formula	defect level above the valence band (measured) [meV]
SiC (acceptor, activation energy at low doping, for Al)	250
AlN (P63mc, film, wurtzite, acceptor, for Zn)	740
SiC (R3m, 15R, acceptor, third cubic site, for Ga)	320
GaAs (acceptor, for C)	26
GaP (deep acceptor, Co3+ (d6), for Co)	410
SiC (P63mc, 4H, acceptor, for B)	655
ZnO (film, acceptor, from free-electron-acceptor peak, approximate, for P, 8 K)	120
GaP (acceptor, optical ionization energy, for Zn)	70
InP (acceptor, cation site, for Zn)	47
InP (film, acceptor, approximate activation energy, MBE-grown at high P4 flux, for Mn)	280
InP (acceptor, for Cd)	56
GaAs (acceptor, shallowest reported, for Be, 300 K)	28